Reported measurements

[experimental] Cu25.58In12.96Ga14.1Se47.36 (I-42d, film, chalcopyrite, annealed under vacuum, Se-poor): unit cell = a = 5.694 Å, c = 11.312 Å
[experimental] Rb2WCl6 (Fm-3m, powder, K2PtCl6 type): unit cell = a = 10 Å
[experimental] HoTiO3 (orthorhombic perovskite): unit cell = a = 5.339 Å, b = 5.665 Å, c = 7.626 Å
[experimental] Mn3Co3Si (X phase): unit cell = a = 12.47 Å, b = 15.5 Å, c = 4.76 Å
[experimental] Pu (δ', tetragonal, body-centred cell, 743 K): unit cell = a = 3.33 Å, c = 4.46 Å
[experimental] Ni5HfB2O10 (Ni5Sn[B2O10] type): unit cell = a = 9.328 Å, b = 6.12 Å, c = 12.334 Å
[experimental] W (bcc, vacuum annealed at 1400 C): unit cell = a = 3.168 Å
[experimental] Al0.35Ga0.65N (film, strained epilayer, 57% relaxed, Si-doped, MBE): unit cell = a = 3.141 Å, c = 5.128 Å
[experimental] CaAlF5 (α, CaCrF5 type): unit cell = a = 8.7 Å, b = 6.32 Å, c = 7.3 Å
[experimental] (LaS)1.14NbS2 (misfit layer, LaS sublattice of misfit compound): unit cell = a = 5.828 Å, b = 5.799 Å, c = 11.512 Å
[experimental] Al2TiO5 (ceramic, undoped, sintered at 1550 C, 92% phase content): unit cell = a = 9.431 Å, b = 9.639 Å, c = 3.59 Å
[experimental] Hg3TeCl4 (orthorhombic): unit cell = a = 11.522 Å, b = 12.14 Å, c = 12.683 Å
[experimental] NaNd9(GeO4)6O2 (P63/m, apatite, 293 K): unit cell = a = 9.782 Å, c = 7.083 Å
[experimental] Ce (P63/mmc, dhcp (β), 297 K): unit cell = a = 3.681 Å, c = 11.857 Å
[experimental] Pd2MnGa (Fm-3m, L2_1): unit cell = a = 6.18 Å
[experimental] Na0.6TaS2 (Na content approximate): unit cell = a = 3.337 Å
[experimental] KInSnSe4 (γ, cubic): unit cell = a = 13.785 Å
[experimental] CdS (hexagonal): unit cell = a = 4.135 Å, c = 6.749 Å
[experimental] Sr2TiO4 (powder, tetragonal layered perovskite, from SrCO3 + TiO2, annealed 1100 C): unit cell = a = 3.879 Å, c = 12.593 Å
[experimental] ScMnSi (P-62m, Fe2P type): unit cell = a = 6.551 Å, c = 3.861 Å
[experimental] Na4MgV10O28(H2O)24 (huemulite): unit cell = a = 11.77 Å, b = 11.838 Å, c = 9.018 Å
[experimental] MgAl2O4 (powder, cubic spinel): unit cell = a = 8.06 Å
[experimental] Sm2Ti2O7 (Fd-3m): unit cell = a = 10.211 Å
[experimental] CuGaS2 (I-42d, chalcopyrite): unit cell = a = 5.356 Å, c = 10.43 Å